[lab-measured] MnS2 (cubic): density = 3.462 g/cm³
[lab-measured] K2(UO2)2(Si2O5)3(H2O)4 (weeksite): density = 4.1 g/cm³